Reported measurements

| formula | zone-centre LO phonon [THz], measured |
|---|---|
| C (diamond) | 39.96 |